Measured properties

Experiment gives TmBa2Cu3O7 (Pmmm, orthorhombic, rare earth to O(3) bond, for Tm-O) a bond length of 2.375 Å.
Experiment gives N2H6GeF6(H2O) (Pnma, for N-N) a bond length of 1.428 Å.
Experiment gives MnS2 (Pa-3, pyrite, for S-S) a bond length of 2.091 Å.
Experiment gives La2CuO4 (body-centered tetragonal, approximate, in-plane bond, for Cu-O, in the basal plane) a bond length of 1.9 Å.
Experiment gives MnSiO3 (pyroxmangite, tetrahedron mean, site Si1, for Si-O) a bond length of 1.629 Å.
Experiment gives LiMnAs (P4/nmm, LiMnP type, for Mn-As) a bond length of 2.6 Å.
Experiments find that PdPS (PdPS type, for P-P) has a bond length of 2.21 Å.
Experiment gives K2SeO4 (Pnma, Se-O(2), corrected for thermal motion, for Se-O) a bond length of 1.644 Å.
Experiment gives Cu2FeSnS4 (I-42m, for Sn-S) a bond length of 2.42 Å.
Experiments find that MnS (β, sphalerite, for Mn-S) has a bond length of 2.42 Å.
Experiments find that Fe2SiO4 (Fd-3m, γ (spinel), average silicon-oxygen distance, for Si-O) has a bond length of 1.654 Å.
Experiment gives Ba2CuV2F12 (P-1, shortest of 12, for Ba-F) a bond length of 2.716 Å.
Experiment gives Mg0.3Fe0.7SiO3 (clinohypersthene (clinopyroxene), mean of 4 bonds, SiA site, for Si-O) a bond length of 1.625 Å.
Experiment gives RhBi (NiAs type, for Rh-Bi) a bond length of 2.76 Å.
Experiments find that BiOBr (for Bi-O) has a bond length of 2.32 Å.
Experiment gives Fe3(SO4)4(H2O)14 (P-1, roemerite, Fe(2)-O(5), Fe3+ site, sulphate oxygen, for Fe-O) a bond length of 1.933 Å.
Experiments find that LiCl (rock salt, for Li-Cl) has a bond length of 2.57 Å.
Experiment gives Na4PuO5 (I4/m, β, shorter bond (4x), for Pu-O) a bond length of 2.09 Å.
Experiments find that NiSb (P63/mmc, NiAs type, for Ni-Ni) has a bond length of 2.56 Å.
Experiment gives NaCaAlSi2O7 (melilite, mean of four bonds, tetrahedral Al site T1, for Al-O) a bond length of 1.762 Å.
Experiment gives AuMn2 (I4/mmm, powder, MoSi2 type, for Au-Mn) a bond length of 2.75 Å.
Experiment gives RbCaF3 (perovskite, for Ca-F) a bond length of 2.23 Å.
Experiments find that SrCd2Ge2 (I4/mmm, ThCr2Si2 type, for Ge-Ge) has a bond length of 2.54 Å.
Experiments find that P4S10 (P-1, longer of two P-S bond types, for P-S) has a bond length of 2.08 Å.